Experimental results

compound, source, unit cell
"ZnS (F-43m, 3C)", experimental, a = 5.41 Å
"Bi2Pb0.3Sr2Ca2Cu2.8Co0.2O10.2434 (ceramic, Bi-2223, orthorhombic, nominal composition, sample 52% Bi-2223 with Bi-2212, sintered at 830 C)", experimental, "a = 5.45 Å, b = 5.36 Å, c = 37.15 Å"
Na7Ca(Al6Si6O24)(S5)Cl (bystrite), experimental, a = 12.85 Å
"FePO4 (P6422, high-quartz, high-temperature form)", experimental, "a = 5.17 Å, c = 11.37 Å"